- SiO2 (amorphous, fused silica (transparent)): thermal conductivity (experimental) 1.4 W/(m K)
- Al2O3 (ceramic, 99.8% Al2O3, 0.2% MgO, 96% dense, 1273 K): thermal conductivity (experimental) 6.3 W/(m K)
- B (highest-purity specimen, 300 K): thermal conductivity (experimental) 25 W/(m K)
- C (diamond, 293 K): thermal conductivity (experimental) 2000 W/(m K)
- Sb2Te3 (1e+20 carriers per cm³, p-type, in the basal plane, 300 K): thermal conductivity (experimental) 5.6 W/(m K)
- SiC (sample density 3146 kg/m3, 300 K): thermal conductivity (experimental) 270 W/(m K)
- Ca5(PO4)3F: thermal conductivity (experimental) 2 W/(m K)
- CdSe (approximate, 300 K): thermal conductivity (experimental) 9 W/(m K)